composition & method & unit cell \\
\hline
LiBr (rock salt) & experiment & a = 5.501 Å \\